Measured properties

As measured, K5B19O31 (295 K) is found to have a monoclinic angle β of 95.52 °.
Er4PbSi5O17 (monoclinic) was studied experimentally, and its monoclinic angle β equals 107.2 °.
NaIn0.2Sc0.8Si2O6 (clinopyroxene) was studied experimentally, and its monoclinic angle β equals 107.17 °.
CdSO4(H2O) was studied experimentally, and its monoclinic angle β equals 121.86 °.
TeCl3AsF6 was studied experimentally, and its monoclinic angle β equals 108.27 °.
As measured, CaAl2(PO4)2(OH)2(H2O) (gatumbaite) is found to have a monoclinic angle β of 91.05 °.
Ca21Ga3N17 (monoclinic) was studied experimentally, and its monoclinic angle β equals 95.3 °.
Tl2Sn2S5 was studied experimentally, and its monoclinic angle β equals 108.6 °.